Experimental results

composition	cohesive energy (measured) [eV per atom]
C (standard sublimation enthalpy)	7.4
Sb2S3	3.1
Ge (Fd-3m, diamond structure)	3.9
Cu (heat of vaporisation to atoms)	3.5
GaP (bulk 3D crystal)	3.6
Ag2O (cubic, 0 K)	2.9
ZrTe2	4.6
Rb (heat of atomization)	0.89
Cr2S3	4
Bi (trigonal)	2.2
Si	4.6
Rb (standard sublimation enthalpy)	0.84
P (at 298 K, not 0 K, 298 K)	3.4
Cu (enthalpy of atomization)	3.5
Ag2Te	2.8
Si (tabulated as surface binding energy, taken equal to cohesive energy)	4.6
Au (fcc, sublimation energy, Einstein model analysis)	3.8
Si (sublimation energy)	4.7
Au (tabulated as surface binding energy, taken equal to cohesive energy)	3.8
Br (solid, at 0 K or melting point, unclear)	1.2
Cu (Fm-3m, fcc, 298 K)	3.3
S	2.9
Ho (heat of sublimation at 298 K, 298 K)	3
Ga (heat of sublimation at 298 K, 298 K)	2.8
Al	3.4
NaCl (relative to neutral atoms, from experimental lattice energy, ionisation energy and electron affinity)	3.2
Fe2O3	5
Ne (solid, heat of atomization at melting point)	0.022
Mn2O3	4.8
Au (heat of sublimation, 298 K)	3.8
MoS2	5.2
I (heat of atomization at 25 C, 298 K)	1.1